When Si is measured, the Poisson's ratio is 0.22.
When W (wire) is measured, the Poisson's ratio is 0.29.
Researchers measured Mo (Im-3m, polycrystal, bcc, from sound speeds) and found that its Poisson's ratio is 0.3.
Researchers measured Dy (α (hcp)) and found that its Poisson's ratio is 0.24.
When Fe3O4 (magnetite) is measured, the Poisson's ratio is 0.26.
When C (Fd-3m, diamond) is measured, the Poisson's ratio is 0.067.
When Cu (-S12/S11 from single-crystal compliances, along [100]) is measured, the Poisson's ratio is 0.42.
When KAl3Si3O10(OH)2 (muscovite, isotropic mean value for mineral) is measured, the Poisson's ratio is 0.25.
Researchers measured Al2O3 (sapphire, 293 K) and found that its Poisson's ratio is 0.27.
Researchers measured Y2Si2O7 (P21/c, ceramic, γ) and found that its Poisson's ratio is 0.27.
When Al (300 K) is measured, the Poisson's ratio is 0.35.
When Ag (polycrystal, hard-drawn) is measured, the Poisson's ratio is 0.39.
When Co2SiO4 (isotropic, derived from measured elastic moduli, 400 K) is measured, the Poisson's ratio is 0.32.
When Pt (polycrystal, polycrystalline average) is measured, the Poisson's ratio is 0.39.
When Fe0.957Co0.043 (minor C, Si, Mn, 0.27% Ni impurities, 298 K) is measured, the Poisson's ratio is 0.34.
Researchers measured Pt (298 K) and found that its Poisson's ratio is 0.34.
When GeO2 (amorphous, fused germania) is measured, the Poisson's ratio is 0.19.
Researchers measured Ag (isotropic solid, 293 K) and found that its Poisson's ratio is 0.38.
When Y1.82Th0.09O2.91 (ceramic, single-phase Y2O3 + 9 mol% ThO2, under 1% porosity, 973 K) is measured, the Poisson's ratio is 0.3.
Researchers measured SiC (ceramic, sintered and hot isostatically pressed, 293 K) and found that its Poisson's ratio is 0.16.
When Au (polycrystal, 99.99% purity, wrought and annealed) is measured, the Poisson's ratio is 0.42.
Researchers measured BaF2 (adiabatic, Hill average of single-crystal elastic constants, 298 K) and found that its Poisson's ratio is 0.31.
Researchers measured Fe and found that its Poisson's ratio is 0.32.
Researchers measured Al (polycrystal, 673 K) and found that its Poisson's ratio is 0.36.